By experiment, one obtains for Cd (P63/mmc, hcp, for Cd, 383 to 556 K) an activation energy of diffusion of 19.3 kcal/mol.

By experiment, one obtains for Co0.806Ni0.194 (polycrystal, contains 0.1-0.2% Mg, for Ni, 1433 to 1683 K) an activation energy of diffusion of 68.2 kcal/mol.

Measurements on Cr0.26Fe0.74 (polycrystal, for Cr, 1123 to 1693 K) yield an activation energy of diffusion of 48.4 kcal/mol.

Measurements on Al (polycrystal, for Sn, 673 to 873 K) yield an activation energy of diffusion of 28.5 kcal/mol.

Measurements on Bi2Se3 (for Sn, 633 to 813 K) yield an activation energy of diffusion of 9.5 kcal/mol.

Measurements on Cu (interdiffusion, zero Ti limit, for Ti, 973 to 1283 K) yield an activation energy of diffusion of 46.8 kcal/mol.

By experiment, one obtains for Ni (self-diffusion, for Ni) an activation energy of diffusion of 66 kcal/mol.

Measurements on SiO2 (amorphous, deuterium gas diffusion, for D, 573 to 1273 K) yield an activation energy of diffusion of 10.5 kcal/mol.

By experiment, one obtains for Nb (for K, 1173 to 1373 K) an activation energy of diffusion of 22.1 kcal/mol.

Measurements on Ag0.64Cd0.36 (polycrystal, for Cd, 803 to 1043 K) yield an activation energy of diffusion of 32.86 kcal/mol.

Measurements on Ti (polycrystal, beta, for Sc, 1213 to 1863 K) yield an activation energy of diffusion of 32.4 kcal/mol.

Measurements on Se (polycrystal, for In) yield an activation energy of diffusion of 7.4 kcal/mol.